Experimental results

Measurements on TbN (Fm-3m, NaCl type) yield a Curie temperature of 42 K. Measurements on Sr0.8Ca0.2CoO3 (perovskite) yield a Curie temperature of 286 K.